As measured, Pr2Co14BH3.7 (powder, extrapolated to 1/H = 0, 77 K) is found to have a saturation moment per atom of 1.11 μB. Co (crystalline, average Co moment) was studied experimentally, and its saturation moment per atom equals 1.7 μB. As measured, Eu3Fe5O12 (Ia-3d, garnet, 0 K) is found to have a saturation moment per atom of 0.139 μB. As measured, La0.67Sr0.33MnO3 (approximate, printed per Mn ion) is found to have a saturation moment per atom of 0.72 μB. Fe0.841Si0.159 was studied experimentally, and its saturation moment per atom equals 1.67 μB. Fe2O3 (γ, defect spinel) was studied experimentally, and its saturation moment per atom equals 0.5 μB. Ni2MnIn (L21, spontaneous magnetisation at 4.2 or 5 K) was studied experimentally, and its saturation moment per atom equals 1.11 μB. As measured, YCo10Mo2 (I4/mmm, ThMn12 type, average per 3d transition metal atom) is found to have a saturation moment per atom of 1 μB. As measured, Fe2O3 (saturation moment at 0 K, printed per Fe atom, ferromagnetic form, 0 K) is found to have a saturation moment per atom of 0.48 μB. YFe10Si2 (I4/mmm, ThMn12 type, 293 K) was studied experimentally, and its saturation moment per atom equals 1.004 μB. SmCo12B6 (R-3m, SrNi12B6 type, 77 K) was studied experimentally, and its saturation moment per atom equals 0.289 μB. Lu3Fe5O12 (garnet, 0 K) was studied experimentally, and its saturation moment per atom equals 0.254 μB. As measured, Fe0.88Ir0.12 (0 K) is found to have a saturation moment per atom of 2.18 μB. Dy (α', ferromagnetic moment near 0 K, easy axis, along a, 0 K) was studied experimentally, and its saturation moment per atom equals 10.33 μB. As measured, FeCo2O4 (Fd-3m, spinel, 0 K) is found to have a saturation moment per atom of 0.14 μB. As measured, CuMg0.5Mn1.5O4 (spinel, treated at 700 C in N2, cooled very slowly, 4.2 K) is found to have a saturation moment per atom of 0.546 μB.